Experimental results

Na2Fe2F7 (weberite-derived) by measurement -> magnetic order ferrimagnetic
Co3O4 (Fd-3m, normal spinel) by measurement -> magnetic order antiferromagnetic
NaMnCl3 by measurement -> magnetic order antiferromagnetic
FeOOH (akaganeite (β)) by measurement -> magnetic order antiferromagnetic
PdCrO2 (delafossite, frustrated) by measurement -> magnetic order antiferromagnetic
Gd (ferromagnetic spiral at low temperature) by measurement -> magnetic order ferromagnetic
Na8Al6Si6O24 (sodalite, sodium electrosodalite, Na-loaded) by measurement -> magnetic order antiferromagnetic
FeF3 (α, rhombohedral, G type) by measurement -> magnetic order antiferromagnetic
PrMg (Pm-3m, cubic) by measurement -> magnetic order antiferromagnetic
SmCoSi2 (Cmcm, CeNiSi2 type) by measurement -> magnetic order antiferromagnetic
Fe3O4 (cubic) by measurement -> magnetic order ferrimagnetic
PrCo12B6 by measurement -> magnetic order ferromagnetic